Laboratory data

When TiO2 (P42/mnm, at 623 nm, rutile, along c) is measured, the refractive index is 2.8712.
When Ge (film, infrared, within transparent range 1.7-100 um) is measured, the refractive index is 4.
When Ca2Mg4FeSbO2(Si4Be2O18) (at 589 nm, welshite, least principal value) is measured, the refractive index is 1.81.
When TiO2 (I41/amd, at 589 nm, anatase, mean over optical directions) is measured, the refractive index is 2.537.
Researchers measured LiAlSi2O6 (C2/c, at 589 nm, spodumene, middle principal value) and found that its refractive index is 1.666.
When NaCl (at 632 nm) is measured, the refractive index is 1.54.
When SrF2 (at 750 nm) is measured, the refractive index is 1.435.
Researchers measured GaP (film, visible light) and found that its refractive index is 3.45.
When Li(N2H5)BeF4 (at 577 nm, along b, 298 K) is measured, the refractive index is 1.4054.
Researchers measured C (amorphous, film, at 2000 nm, ion-bombarded a-C, 52% sp3) and found that its refractive index is 2.75.
When Ag (at 10600 nm) is measured, the refractive index is 10.7.
When CaSO4 (powder, anhydrite, pigment, mean index) is measured, the refractive index is 1.59.
When K2La(NO3)5(H2O)2 (at 365 nm, greatest principal value) is measured, the refractive index is 1.6063.
Researchers measured MgSiO3 (Pbca, at 589 nm, enstatite, natural green gem, contains some Fe, greatest principal value) and found that its refractive index is 1.674.
Researchers measured Rb2Zn(SO4)2(H2O)6 (at 431 nm, monoclinic, greatest principal value) and found that its refractive index is 1.5077.
When Mg5.11Fe1.89Si8O22F2 (at 589 nm, cummingtonite, monoclinic, middle principal value) is measured, the refractive index is 1.613.
When Ca4B4(BO4)(SiO4)3(OH)3(H2O) (at 589 nm, bakerite, middle principal value) is measured, the refractive index is 1.635.
When HIO3 (at 1064 nm, α, middle principal value) is measured, the refractive index is 1.9273.
Researchers measured NaBa3Si2B7O16(OH)4 (C2/c, at 589 nm, garrelsite, greatest principal value) and found that its refractive index is 1.64.
When Mg2Al4Si3O10(OH)8 (at 589 nm, sudoite, optically negative sample, middle principal value) is measured, the refractive index is 1.579.
When NH4H2PO4 (at 2000 nm, relative to vacuum, in the basal plane, 298 K) is measured, the refractive index is 1.4678.
Researchers measured CaAl2Si2O8 (at 589 nm, anorthite, high-temperature modification, least principal value) and found that its refractive index is 1.575.
Researchers measured C (Fd-3m, at 486.1 nm, diamond, 293 K) and found that its refractive index is 2.435.
Researchers measured Al2O3 (at 830 nm, sapphire) and found that its refractive index is 1.76.